The bandgap is 2.0 eV for Tl2Ge2Se5 and 0 eV for TlMo6S8.